Laboratory data

CaB6 (Pm-3m, CaB6 type, for B-B) was studied experimentally, and its bond length equals 1.72 Å.

As measured, CrCl2(H2O)4 (for Cr-O) is found to have a bond length of 2.08 Å.

CsH3(SeO3)2 (phase I, O(6)-H(6), partially occupied H site, for O-H, 298 K) was studied experimentally, and its bond length equals 1.028 Å.

Cr3B4 (pair in double B chain, for B-B) was studied experimentally, and its bond length equals 1.51 Å.

Fe3Al2Si3O12 (Ia-3d, garnet, eight-fold site, longer set of four, for Fe-O) was studied experimentally, and its bond length equals 2.378 Å.

AgI (γ, for Ag-I) was studied experimentally, and its bond length equals 2.803 Å.

N2H6SO4 (orthorhombic, for S-O) was studied experimentally, and its bond length equals 1.49 Å.

As measured, Pb0.45Ca0.55Fe0.5Nb0.5O3 (ceramic, perovskite, average B-site to oxygen distance, for Fe/Nb-O) is found to have a bond length of 1.971 Å.

As measured, BeK4As2 (R-3m, for Be-As) is found to have a bond length of 2.06 Å.

As measured, NH4SnF3 (average of three bonds, for Sn-F) is found to have a bond length of 2.12 Å.

As measured, Yb (P63/mmc, hcp (A3), for Yb-Yb, 293 K) is found to have a bond length of 3.88 Å.

As measured, Gd10Cl18C4 (within C2 unit, for C-C) is found to have a bond length of 1.47 Å.

CaCu3Ti4O12 (Im-3, powder, CaCu3Ti4O12 type, for Ca-O) was studied experimentally, and its bond length equals 2.6 Å.

As measured, BiCuSeO (P4/nmm, ZrCuSiAs type, for Bi-O, 298 K) is found to have a bond length of 2.33 Å.

As measured, TiO2 (I41/amd, anatase, longer Ti-O bond, for Ti-O) is found to have a bond length of 1.98 Å.

Ca3Fe2Si3O12 (Ia-3d, andradite, mean over SiO4 tetrahedron, for Si-O) was studied experimentally, and its bond length equals 1.643 Å.